Reported measurements

By experiment, one obtains for V (Im-3m, bcc, low-temperature limit, high-purity sample, calorimetric) a Debye temperature of 397.2 K.